Te (sublimation enthalpy to monatomic gas at 298 K, 298 K) by measurement -> cohesive energy 197 kJ/mol
Cr (sublimation enthalpy to monatomic gas at 298 K, 298 K) by measurement -> cohesive energy 397 kJ/mol
Ca (standard enthalpy of atomisation from the element's standard state, not 0 K energy) by measurement -> cohesive energy 178 kJ/mol
Cd (standard enthalpy of atomization) by measurement -> cohesive energy 112 kJ/mol
Ru (enthalpy of atomization) by measurement -> cohesive energy 640 kJ/mol
Ru (hexagonal, standard enthalpy of atomization at 298 K, 298 K) by measurement -> cohesive energy 651 kJ/mol
Pt (standard sublimation enthalpy, 298 K) by measurement -> cohesive energy 566 kJ/mol
S (orthorhombic, atomisation enthalpy) by measurement -> cohesive energy 278 kJ/mol
Yb (Fm-3m, fcc, sublimation enthalpy at 298 K, 298 K) by measurement -> cohesive energy 152 kJ/mol
Ga (enthalpy of atomization at 298 K, 298 K) by measurement -> cohesive energy 277 kJ/mol
Au (enthalpy of atomisation at 298 K, 298 K) by measurement -> cohesive energy 368 kJ/mol
Zr (hcp, atomisation enthalpy at 298 K, 298 K) by measurement -> cohesive energy 611 kJ/mol
Co (enthalpy of atomisation) by measurement -> cohesive energy 427 kJ/mol
Tm (atomization enthalpy at 298 K, not 0 K, 298 K) by measurement -> cohesive energy 232 kJ/mol
Ru (enthalpy of atomization at room temperature, 298 K) by measurement -> cohesive energy 652 kJ/mol
Ir (standard enthalpy of atomization at 298 K, 298 K) by measurement -> cohesive energy 669 kJ/mol